Measured properties

- AgZn (CsCl type, for Ag-Zn): bond length (lab-measured) 2.73 Å
- Zn(NO3)2(Hg(CN)2)2(H2O)7 (C2/c, for Zn-O): bond length (lab-measured) 2.106 Å
- Ba(N3)2 (within azide ion, for N-N): bond length (lab-measured) 1.16 Å
- Tl2Mn2O7 (Fd-3m, pyrochlore, for Mn-O): bond length (lab-measured) 1.901 Å
- LuC2 (I4/mmm, CaC2 type, for C-C, 297 K): bond length (lab-measured) 1.276 Å
- V (bcc, for V-V): bond length (lab-measured) 2.627 Å
- HIO3 (α, shorter of two I=O bonds, for I-O): bond length (lab-measured) 1.8 Å
- Ca2Fe2O5 (Pnma, powder, brownmillerite, mean Fe(1)-O(1) in octahedra, not the shorter tetrahedral bonds, for Fe-O, 298 K): bond length (lab-measured) 1.965 Å
- CsI2Br (within I2Br- ion, for I-Br): bond length (lab-measured) 2.906 Å
- CuSO4(H2O)5 (water-water bond with O...O 2.76 A, angle 172 deg, for O-H): bond length (lab-measured) 1 Å
- CaB6 (Pm-3m, CaB6 type, for Ca-B): bond length (lab-measured) 3.06 Å
- PrSi (Pnma, FeB type, for Si-Si): bond length (lab-measured) 2.42 Å
- MgSiO3 (Pnma, perovskite, orthorhombic Pbnm, shortest, for Si-O): bond length (lab-measured) 1.782 Å
- SiO2 (α-quartz, shorter pair of the four Si-O bonds, for Si-O): bond length (lab-measured) 1.6 Å
- CaSi9Al3ON15 (α'-sialon, average over neighbours, for Ca-N): bond length (lab-measured) 2.59 Å
- Ni(OH)2 (CdI2 type, for Ni-O): bond length (lab-measured) 2.09 Å